Experimental results

formula	shear modulus (measured) [GPa]
Si (derived from measured stiffnesses, along [110])	61.7
BaF2 (Hill average of single-crystal elastic constants, 298 K)	25
Au	27.9
Si	64.5
Gd (hcp)	22.2
Cu	45.1
Ti3AlC2 (polycrystal)	108
ZnO (P63mc, zincite, constant electric field, 298 K)	46.3
Be3Al2Si6O18 (P6/mcc, beryl, 298 K)	79.2
NaCl (halite)	15.3
Fe0.957Co0.043 (minor C, Si, Mn, 0.27% Ni impurities, 298 K)	84.34
Au (fcc, minimum over crystal directions)	18.8
Ag (value used in dislocation work-hardening analysis)	25.69
TiC (ceramic, 96% dense)	178
Pu (α)	42.7
SiO2 (amorphous, quartz fibre)	30